Measured properties

formula & method & bond length [Å] \\
\hline
LiMnP (P4/nmm, LiMnP type, for Mn-Mn) & experiment & 2.9 \\
Na12Mg7(SO4)13(H2O)15 (R-3, loeweite, shortest Mg-O, for Mg-O) & experiment & 2 \\
XeF6 (Fm-3c, IV (cubic), apical F, tetramer, for Xe-F) & experiment & 1.8 \\
Pb3(PO4)2 (C2/c, low-temperature monoclinic, P-O(4), for P-O) & experiment & 1.5 \\
Na4P2O7(H2O)10 (average, bridging O, for P-O) & experiment & 1.6 \\
Cs3Re3Cl12 (Ama2, terminal Cl, in plane of Re triangle, for Re-Cl) & experiment & 2.5 \\
Cr3Ru (Pm-3n, A15, for Cr-Cr) & experiment & 2.3 \\
K2Sr(PO3)4 (I-4, tetragonal, for Sr-O) & experiment & 2.6 \\